Reported measurements

K2Si2O5 (congruent) was studied experimentally, and its melting point equals 1045 °C.

As measured, Na2Te (Fm-3m, CaF2 type) is found to have a melting point of 953 °C.

As measured, MgTiO3 (approximate) is found to have a melting point of 1630 °C.

NaBO2 (hexagonal) was studied experimentally, and its melting point equals 966 °C.